Experimental results

Nb (enthalpy of atomisation at 298 K, 298 K) | measured | cohesive energy 184.5 kcal/mol
V (sublimation enthalpy at 298 K, 298 K) | measured | cohesive energy 120 kcal/mol
K (heat of sublimation at 0 K, 0 K) | measured | cohesive energy 21.7 kcal/mol
K (heat of sublimation to atoms at 25 C, 298 K) | measured | cohesive energy 21.4 kcal/mol
Np (sublimation enthalpy at 298 K, 298 K) | measured | cohesive energy 110 kcal/mol
Os (P63/mmc, hcp, heat of sublimation) | measured | cohesive energy 187 kcal/mol
Pt (enthalpy of atomisation at 298 K, 298 K) | measured | cohesive energy 135.2 kcal/mol
Te (enthalpy of atomisation at 298 K, 298 K) | measured | cohesive energy 51.4 kcal/mol
La (sublimation enthalpy at 298 K, 298 K) | measured | cohesive energy 99.6 kcal/mol
Co (heat of atomisation at 298 K, 298 K) | measured | cohesive energy 101.6 kcal/mol
Te (heat of atomization) | measured | cohesive energy 46.7 kcal/mol
Be (enthalpy of sublimation at 298 K, 298 K) | measured | cohesive energy 77.5 kcal/mol
BaBr2 (298 K) | measured | cohesive energy 283.2 kcal/mol
Na (enthalpy of atomization at 298 K, 298 K) | measured | cohesive energy 25.85 kcal/mol
Ag (heat of sublimation at melting point) | measured | cohesive energy 66.2 kcal/mol
Re (standard enthalpy of formation of gaseous atoms) | measured | cohesive energy 187 kcal/mol
K (enthalpy of atomisation at 298 K, 298 K) | measured | cohesive energy 21.42 kcal/mol
Bi (heat of atomization, 300 K) | measured | cohesive energy 49.5 kcal/mol
C (graphite, enthalpy of atomisation at 298 K, not 0 K, 298 K) | measured | cohesive energy 171.7 kcal/mol